formula	unit cell (measured)
ZrSiO4 (I41/a, scheelite, quenched from high pressure)	a = 4.734 Å, c = 10.481 Å
SiS2 (orthorhombic)	a = 9.55 Å, b = 5.65 Å, c = 5.54 Å
SrPt4Ge12 (Im-3, filled skutterudite)	a = 8.66 Å
(NaAlSiO4)6(SiO2)1.08(Na2O)0.57(H2O)4.05 (P3, powder, cancrinite)	a = 12.72 Å, c = 5.19 Å
NiSb (P63/mmc, NiAs type)	a = 3.95 Å
La(Cu0.94Mn0.06)11 (Ce(Mn0.55Ni0.45)11 type, Cu-rich end of homogeneity range)	a = 8.393 Å, c = 4.947 Å
LaMnO3 (GdFeO3 type, Pbnm setting)	a = 5.54 Å
NdB6 (Pm-3m, CaB6 type)	a = 4.127 Å